Reported measurements

Experiments find that Sc has a cohesive energy of 378.3 kJ/mol.
Experiments find that Na (heat of atomisation) has a cohesive energy of 108.1 kJ/mol.
Experiments find that S (enthalpy of S(s) to S(g) atoms) has a cohesive energy of 277 kJ/mol.
Experiments find that Mn (heat of atomization) has a cohesive energy of 285 kJ/mol.
Experiments find that Be (enthalpy of atomization to monatomic gas at 298 K, 298 K) has a cohesive energy of 326.4 kJ/mol.
Experiment gives Be (standard enthalpy of atomisation, not 0 K, 298 K) a cohesive energy of 324.3 kJ/mol.
Experiment gives P (white, standard enthalpy of atomization, 298 K) a cohesive energy of 316.5 kJ/mol.
Experiments find that In (enthalpy of atomization from standard state, 298 K) has a cohesive energy of 244 kJ/mol.
Experiment gives Fe (atomisation enthalpy at 298.15 K, 298.15 K) a cohesive energy of 418 kJ/mol.
Experiment gives Tc (enthalpy of atomisation at 298 K, not 0 K, 298 K) a cohesive energy of 678 kJ/mol.
Experiments find that Sm (atomization enthalpy at 298.15 K, not 0 K, 298.15 K) has a cohesive energy of 207 kJ/mol.
Experiments find that Po (enthalpy of atomization at 298 K, 298 K) has a cohesive energy of 144 kJ/mol.
Experiments find that B (sublimation enthalpy) has a cohesive energy of 560 kJ/mol.
Experiment gives Re (enthalpy of atomization at 298 K, 298 K) a cohesive energy of 769.9 kJ/mol.
Experiments find that Sm (rhombohedral, heat of sublimation, 298 K) has a cohesive energy of 220.8 kJ/mol.
Experiment gives Co (enthalpy of atomisation at 298.15 K, 298.15 K) a cohesive energy of 424.7 kJ/mol.
Experiments find that Rb (Im-3m, bcc, sublimation enthalpy) has a cohesive energy of 82 kJ/mol.
Experiment gives C (diamond) a cohesive energy of 713 kJ/mol.
Experiments find that Te (atomization enthalpy of standard state, 298 K) has a cohesive energy of 196.7 kJ/mol.
Experiment gives Am (enthalpy of atomisation) a cohesive energy of 284.1 kJ/mol.
Experiments find that Po (enthalpy of atomisation) has a cohesive energy of 146 kJ/mol.
Experiments find that Tc (standard sublimation enthalpy, 298 K) has a cohesive energy of 678 kJ/mol.
Experiments find that Na (enthalpy of sublimation) has a cohesive energy of 107 kJ/mol.
Experiment gives Au (enthalpy of atomisation, 298 K) a cohesive energy of 368 kJ/mol.